Values from experiment

- (H3O)Fe3(HPO4)2(H2PO4)6(H2O)4 (C2/c, average, for Fe-O): bond length (lab-measured) 1.995 Å
- NaCrSi2O6 (ureyite, clinopyroxene, shortest of three Cr-O distances (2x), for Cr-O): bond length (lab-measured) 1.946 Å